Fe (Im-3m, bcc) by measurement -> density 7.9 g/cm³
KGd(WO4)2 by measurement -> density 7.3 g/cm³
In (tetragonal) by measurement -> density 7.3 g/cm³
ZrO2 (powder, 298 K) by measurement -> density 5.7 g/cm³
CaFeSi2O6 (C2/c, hedenbergite (clinopyroxene)) by measurement -> density 3.7 g/cm³
Pt0.908Ru0.092 (composition converted from wt% Ru) by measurement -> density 21 g/cm³
Co2NbSn (Fm-3m, AlCu2Mn type, X-ray density) by measurement -> density 9.4 g/cm³
MgAl2O4 (Fd-3m, spinel, fully dense reference density) by measurement -> density 3.6 g/cm³
Am (293 K) by measurement -> density 14 g/cm³
FeAsS (arsenopyrite, 298 K) by measurement -> density 6.2 g/cm³
La2Si2O7 (monoclinic) by measurement -> density 4.8 g/cm³
SiO2 (keatite, 298 K) by measurement -> density 2.5 g/cm³
Be2SiO4 (R-3, phenakite) by measurement -> density 3 g/cm³
TaFeTe4 (C2/m, α, 85 K) by measurement -> density 8.4 g/cm³
Ca2(CO3)F2 (Pbcn, brenkite) by measurement -> density 3.1 g/cm³
PbSe (Fm-3m, NaCl type, 300 K) by measurement -> density 8.3 g/cm³
U2N3 (P-3m1, β, La2O3 type, X-ray density) by measurement -> density 12 g/cm³
P4S9 by measurement -> density 2.1 g/cm³
Na3Sb (P63/mmc, hexagonal, calculated from X-ray cell) by measurement -> density 2.7 g/cm³
Na (printed as specific gravity, 293 K) by measurement -> density 0.97 g/cm³
PbCu(SO4)(OH)2 (P21/m, linarite, calculated from X-ray cell) by measurement -> density 5.3 g/cm³
CrB (δ, orthorhombic, theoretical density) by measurement -> density 6.1 g/cm³
YBa2Cu3O7 (theoretical density from x-rays) by measurement -> density 6.4 g/cm³
AlMo0.5NbTa0.5TiZr0.5 (B2) by measurement -> density 7.2 g/cm³